Experimental results

Measurements on Si3N4 (amorphous, 298 K) yield a transverse speed of sound of 6200 m/s.
Measurements on H2O (polycrystal, ice, natural Antarctic ice sheet, upper refracting layer, field measurement, 247.65 K) yield a transverse speed of sound of 1930 m/s.
Measurements on Al2O3 yield a transverse speed of sound of 6300 m/s.
By experiment, one obtains for In (polarised [1-10], from elastic constants and density, along [110]) a transverse speed of sound of 603 m/s.
Measurements on Ag (Fm-3m, fcc) yield a transverse speed of sound of 1690 m/s.
By experiment, one obtains for ZnO (film, oriented film) a transverse speed of sound of 2945 m/s.
Measurements on In (tetragonal, polarized [001]; from elastic constants, along [110]) yield a transverse speed of sound of 946 m/s.
By experiment, one obtains for Si (Fd-3m, diamond, along [100], 298 K) a transverse speed of sound of 5808 m/s.
Measurements on Au (from measured elastic properties) yield a transverse speed of sound of 1200 m/s.
By experiment, one obtains for Fe3O4 (Fd-3m, magnetite, inverse spinel, isotropic average from single-crystal constants) a transverse speed of sound of 3407 m/s.
Measurements on Sr yield a transverse speed of sound of 1520 m/s.
Measurements on LiNa5Mo9O30 (polarised along b, along c) yield a transverse speed of sound of 1801 m/s.